formula	density (lab-measured) [g/cm³]
Pb2(UO2)3(PO4)2(OH)4(H2O)3 (P21/m, dumontite)	5.65
RhNiAs (P4/nmm, zaccariniite)	10.09
BaTiO3 (cubic, above 393 K)	6.017
Mg2Al4Si5O18 (cordierite (beta))	2.6
NaBr (Fm-3m, NaCl structure)	3.2
Y (Im-3m, β, bcc, high-temperature phase, actual measurement temperature unclear)	4.254
Pb3O4 (P42/mbc, minium, X-ray density)	8.924
SrCa0.5W0.5O3 (perovskite, from unit-cell volume)	5.963
Dy2(SO4)3 (sample not very pure, 296 K)	3.801
HgS (cinnabar (α), 293 K)	8.1
SiO2 (crystalline silica)	2.66
Tl (293 K)	11.83